Experimental results

| compound | refractive index, lab-measured |
|---|---|
| SiO2 (at 589 nm, γ-tridymite (low-temperature, orthorhombic), middle principal value) | 1.47 |
| YAlO3 (Pnma, orthorhombic, at laser wavelength, 1064-1080 nm, middle principal value) | 1.943 |
| SiO2 (amorphous, at 587.6 nm, fused silica, flame hydrolysis (wet), Type III) | 1.4584 |
| SiO2 (amorphous, film, plasma-deposited at 400 C from silane and N2O) | 1.46 |
| Si3N4 (amorphous, film, rounded value) | 2 |
| LiNbO3 (at 633 nm, ferroelectric, 3m, in the basal plane) | 2.286 |
| CdTe (at 14000 nm, cubic) | 2.693 |
| SrS2O6(H2O)4 (at 589 nm, hexagonal, relative to air, in the basal plane) | 1.5296 |
| Al2(SO4)(OH)4(H2O)7 (P21/c, at 589 nm, aluminite, greatest principal value) | 1.47 |
| SiO2 (at 8000 nm, quartz, along c) | 0.39076 |
| CdTe (at 1000 nm, cubic (-43m)) | 2.845 |
| GaP (at photon energy near the band gap, 300 K) | 3.452 |
| K2ZrSi6O15 (P-1, at 589 nm, dalyite, least principal value) | 1.575 |
| Ge (Fd-3m, at 1870 nm, diamond, close to bandgap wavelength) | 4 |
| Si3N4 (amorphous, 293 K) | 1.99 |
| BaFe(Si2O5)2 (at 589 nm, middle principal value) | 1.621 |